composition & method & activation energy of diffusion [kcal/mol] \\
\hline
Nb (for Nb) & experiment & 85 \\